{"formula": "Mg3Al2Si3O12 (Ia-3d, pyrope, isothermal, Reuss, from equation of state, 298 K)", "source": "measured", "bulk modulus [GPa]": 169.8}